Co (P63/mmc, hcp, quenched from 400 C) | experimental | unit cell a = 2.507 Å, c = 4.07 Å
Ag2BaSiSe4 (tetragonal) | experimental | unit cell a = 7.066 Å, c = 8.233 Å
K2TiO3 (orthorhombic) | experimental | unit cell a = 10.04 Å, b = 6.95 Å, c = 5.46 Å
Ti5Rh4Re (Pm-3m, CsCl type) | experimental | unit cell a = 3.093 Å